Reported measurements

composition, source, static permittivity
"Ba(Mg0.33Ta0.53Ti0.067W0.067)O3 (ceramic, sintered at 1590 C)", lab-measured, 23.6
SiC (given for both 3C and 6H polytypes), lab-measured, 9.7
"CdTe (F-43m, zincblende, 300 K)", lab-measured, 10
"BaNd2Ti4O12 (ceramic, tungsten bronze type, microwave, at 5 GHz)", lab-measured, 84
PbO, lab-measured, 26
"HfO2 (film, approximate value, gate insulator)", lab-measured, 20
"Ta2O5 (film, anodic oxide on vapor-deposited tantalum)", lab-measured, 21.2
"BeO (ceramic, at 10 GHz, sintered, 99.5% purity, 298 K)", lab-measured, 6.7